Values from experiment

Researchers measured Pt (at 257 nm) and found that its extinction coefficient is 1.65.
Researchers measured VSi2 (P6222, at 590.4 nm, C40, in the basal plane) and found that its extinction coefficient is 2.822.